Reported measurements

LaNb0.9Sb0.1O4 (C2/c, fergusonite, in dry Ar, 298 to 624 K) by measurement -> linear thermal expansion coefficient 17 10⁻⁶/K
Y2O3 (ceramic) by measurement -> linear thermal expansion coefficient 7.9 10⁻⁶/K
NiO (bunsenite, 298 K) by measurement -> linear thermal expansion coefficient 8.1 10⁻⁶/K
In0.64Tl0.36 (50 wt% In, well-annealed alloy, provisional values, 200 K) by measurement -> linear thermal expansion coefficient 24 10⁻⁶/K
YC2 (298 K) by measurement -> linear thermal expansion coefficient 11 10⁻⁶/K
La0.18Y1.82O3 (mean from 273 K, 273 to 300 K) by measurement -> linear thermal expansion coefficient 6.5 10⁻⁶/K
Ni (polycrystal, 99.5% commercial purity, 293 to 813 K) by measurement -> linear thermal expansion coefficient 15 10⁻⁶/K
SiC (ceramic, α and β mixture, sintered and post-HIP, Al sintering aid) by measurement -> linear thermal expansion coefficient 4.1 10⁻⁶/K
Mg (293 to 373 K) by measurement -> linear thermal expansion coefficient 25 10⁻⁶/K
C (Fd-3m, diamond, natural diamond, 100 K) by measurement -> linear thermal expansion coefficient 0.05 10⁻⁶/K
Al2O3 (sapphire, along c) by measurement -> linear thermal expansion coefficient 7 10⁻⁶/K
Ti (polycrystal, hcp, 80 K) by measurement -> linear thermal expansion coefficient 4.2 10⁻⁶/K
La0.6Sr0.4Co0.2Fe0.8O3 (oxygen-nonstoichiometric (3-delta), chemical expansion separated, 373 to 873 K) by measurement -> linear thermal expansion coefficient 15 10⁻⁶/K
Al2O3 (α, along c, 273 to 1723 K) by measurement -> linear thermal expansion coefficient 9 10⁻⁶/K
BeO (ceramic, commercial dense beryllia ceramic, 298 to 573 K) by measurement -> linear thermal expansion coefficient 6 10⁻⁶/K
Ag (106 K) by measurement -> linear thermal expansion coefficient 15 10⁻⁶/K
Th0.9Eu0.1O1.95 (293 to 1473 K) by measurement -> linear thermal expansion coefficient 9.4 10⁻⁶/K
Co (hcp) by measurement -> linear thermal expansion coefficient 14 10⁻⁶/K
TiO2 (293 K) by measurement -> linear thermal expansion coefficient 7.1 10⁻⁶/K
SiO2 (amorphous, vitreous, 293 K) by measurement -> linear thermal expansion coefficient 0.35 10⁻⁶/K
AlN (ceramic, commercial ceramic) by measurement -> linear thermal expansion coefficient 3.6 10⁻⁶/K
ZrW2O8 (ceramic, 323 to 473 K) by measurement -> linear thermal expansion coefficient -10 10⁻⁶/K
SiC (reinforcement particles) by measurement -> linear thermal expansion coefficient 4.7 10⁻⁶/K
LuPO4 (I41/amd, zircon, along a, 298 to 1273 K) by measurement -> linear thermal expansion coefficient 6 10⁻⁶/K
BeO (P63mc, zincite type, mean coefficient on heating, labelled alpha-1000; bulk linear, not along one axis) by measurement -> linear thermal expansion coefficient 9.1 10⁻⁶/K
Al2O3 (R-3c, ceramic, α, 99.9% pure, 3.96 g/cm3, grain size 1-6 um, 298 to 673 K) by measurement -> linear thermal expansion coefficient 7.4 10⁻⁶/K
NaAlSi2O6 (C2/c, jadeite, along a*, 297 to 1073 K) by measurement -> linear thermal expansion coefficient 8.2 10⁻⁶/K
Al2O3 (R-3c, ceramic, corundum, 99.9% pure, 1-6 um grains, 298 to 673 K) by measurement -> linear thermal expansion coefficient 7.4 10⁻⁶/K
Na (Im-3m, bcc) by measurement -> linear thermal expansion coefficient 62 10⁻⁶/K
Pb (polycrystal, rolled chemical lead) by measurement -> linear thermal expansion coefficient 30 10⁻⁶/K
SiO2 (amorphous, 289 to 1273 K) by measurement -> linear thermal expansion coefficient 0.58 10⁻⁶/K
Ca3Fe2(SiO4)3 (Ia-3d, andradite garnet, natural aplome variety, specimen 1, 313 K) by measurement -> linear thermal expansion coefficient 7.4 10⁻⁶/K